K2Pd3PtS6 (R-3m, powder, rhombohedral) was studied experimentally, and its unit cell equals a = 6.96 Å, c = 19.31 Å.
As measured, Ca10O(PO4)6 (H5_7 type) is found to have a unit cell of a = 9.44 Å, c = 6.92 Å.
Na2Th2(SO4)5(H2O)4 was studied experimentally, and its unit cell equals a = 16.64 Å, b = 9.08 Å, c = 25.08 Å.
As measured, CaMg(CO3)2 (R-3, dolomite) is found to have a unit cell of a = 4.81 Å.
As measured, (UO2)3(PO4)O(OH)(H2O)3 (P42/mbc) is found to have a unit cell of a = 14.02 Å, c = 13.08 Å.
As measured, SrCd2Ge2 (I4/mmm, ThCr2Si2 type) is found to have a unit cell of a = 4.56 Å, c = 11.63 Å.
BeSe (F-43m, zincblende) was studied experimentally, and its unit cell equals a = 5.14 Å.
Fe2O3 (R-3c, hematite, natural sample, about 1 mol% Al for Fe) was studied experimentally, and its unit cell equals a = 5.03 Å.
As measured, Ba2SiS4 (orthorhombic) is found to have a unit cell of c = 12.03 Å.
As measured, Mn (Im-3m, δ, bcc, above 1143 C) is found to have a unit cell of a = 3.08 Å.
As measured, Fe2(OH)2(SO4)2(H2O)7 (hohmannite) is found to have a unit cell of b = 10.88 Å, c = 7.17 Å.
V5Si3B0.45 (P63/mcm, Mn5Si3 type (D88), approximate boron content) was studied experimentally, and its unit cell equals a = 7.18 Å, c = 4.89 Å.
CeFeO3 was studied experimentally, and its unit cell equals a = 5.52 Å, b = 5.54 Å, c = 7.82 Å.
As measured, NH4H2AsO4 (I-42d) is found to have a unit cell of a = 7.7 Å, c = 7.72 Å.
Ca(Gd0.5Nb0.5)O3 (monoclinic) was studied experimentally, and its unit cell equals a = 4.03 Å, b = 4.04 Å, c = 4.03 Å.
V35Ti35Cr10Fe10Co10 (Im-3m, bcc, as-cast, nominal composition, minor Ti-rich regions seen by SEM) was studied experimentally, and its unit cell equals a = 3.03 Å.
LaF3 (powder, hexagonal, LaF3 type, hexagonal subcell) was studied experimentally, and its unit cell equals a = 4.14 Å, c = 7.34 Å.
As measured, Yb5Ga2Sb6 (orthorhombic) is found to have a unit cell of a = 7.28 Å.
Ti1.2Mn1.8 (P63/mmc) was studied experimentally, and its unit cell equals a = 4.86 Å, c = 7.97 Å.
CaB6 (cP7) was studied experimentally, and its unit cell equals a = 4.15 Å.
As measured, TmBa2Cu3O7 (orthorhombic) is found to have a unit cell of a = 3.81 Å, b = 3.88 Å, c = 11.66 Å.
As measured, C (film, graphite, polycrystalline few-layer film on 3C-SiC/Si(111)) is found to have a unit cell of c = 6.78 Å.
As measured, PtBr4 is found to have a unit cell of a = 11.99 Å, b = 14.49 Å, c = 6.33 Å.
As measured, Ba6Y2Al4O15 (monoclinic) is found to have a unit cell of b = 5.9 Å.
RhTiAs (Co2P type) was studied experimentally, and its unit cell equals a = 6.33 Å, b = 3.82 Å, c = 7.39 Å.
As measured, CoCl2(H2O)2 is found to have a unit cell of c = 3.55 Å.
ZnS (8H) was studied experimentally, and its unit cell equals a = 3.82 Å, c = 24.96 Å.
PrCd3 (Fm-3m, D0_3 (BiF3 type)) was studied experimentally, and its unit cell equals a = 7.2 Å.
SbNbO4 (stibiocolumbite) was studied experimentally, and its unit cell equals a = 5.56 Å, b = 11.79 Å, c = 4.93 Å.
As measured, MnS2 (cubic) is found to have a unit cell of a = 6.11 Å.
(NH4)2HAsO4 (monoclinic) was studied experimentally, and its unit cell equals a = 11.38 Å, b = 6.91 Å, c = 8.13 Å.
As measured, B6H10 (orthorhombic) is found to have a unit cell of a = 8.5 Å, b = 9.23 Å, c = 7.5 Å.